Measured properties

According to lab measurements, Au (298.15 K) has a heat capacity of 25.32 J/(mol K).
In the laboratory, Fe (273 K) shows a heat capacity of 24.3 J/(mol K).
According to lab measurements, ThOSe (P4/nmm, PbFCl type, 298.15 K) has a heat capacity of 72.65 J/(mol K).
According to lab measurements, RbBr (298 K) has a heat capacity of 51.71 J/(mol K).
In the laboratory, HgCl2 (273 K) shows a heat capacity of 72.6 J/(mol K).
In the laboratory, FeCl3 (298 K) shows a heat capacity of 96.65 J/(mol K).
In the laboratory, Tl (α, 298 K) shows a heat capacity of 26.32 J/(mol K).
According to lab measurements, Li (300 K) has a heat capacity of 24.67 J/(mol K).
In the laboratory, Gd (298 K) shows a heat capacity of 37.7 J/(mol K).
According to lab measurements, Mn3C (298.15 K) has a heat capacity of 93.43 J/(mol K).
According to lab measurements, NaVO3 (298 K) has a heat capacity of 100 J/(mol K).
In the laboratory, B2O3 (crystalline, 298 K) shows a heat capacity of 62 J/(mol K).
In the laboratory, TlCl (Pm-3m, CsCl type (B2), 298 K) shows a heat capacity of 50.92 J/(mol K).
According to lab measurements, KHF2 (I4/mcm, tetragonal, 298 K) has a heat capacity of 76.82 J/(mol K).
In the laboratory, Zr (293 K) shows a heat capacity of 24.5 J/(mol K).
According to lab measurements, Fe has a heat capacity of 26.64 J/(mol K).
In the laboratory, Fe2SiO4 (γ, 298 K) shows a heat capacity of 130.2 J/(mol K).
In the laboratory, Al2O3 (R-3c, α (sapphire), 300 K) shows a heat capacity of 79.41 J/(mol K).
According to lab measurements, Se (gray (γ), hexagonal) has a heat capacity of 25.3 J/(mol K).
According to lab measurements, Na2SO4(H2O)10 (solid) has a heat capacity of 574 J/(mol K).
According to lab measurements, NbC0.81 (Fm-3m, B1, disordered carbon vacancies, 300 K) has a heat capacity of 33.35 J/(mol K).
According to lab measurements, Fe7Se8 (α, 298 K) has a heat capacity of 442.1 J/(mol K).
In the laboratory, Pb shows a heat capacity of 24.9 J/(mol K).
In the laboratory, Al shows a heat capacity of 23.3 J/(mol K).
According to lab measurements, Au (fcc, 273 to 373 K) has a heat capacity of 25.5 J/(mol K).
In the laboratory, C (Fd-3m, diamond, at 273 or 293 K) shows a heat capacity of 6.13 J/(mol K).
According to lab measurements, CaAl4O7 (298 K) has a heat capacity of 199.6 J/(mol K).
According to lab measurements, LiCl has a heat capacity of 49.6 J/(mol K).
According to lab measurements, Ag (standard conditions) has a heat capacity of 24.8 J/(mol K).
According to lab measurements, Fe3Al2Si3O12 (Ia-3d, almandine (garnet)) has a heat capacity of 356 J/(mol K).
According to lab measurements, NiSi (290 to 373 K) has a heat capacity of 46.3 J/(mol K).
According to lab measurements, Zn (273 K) has a heat capacity of 25.18 J/(mol K).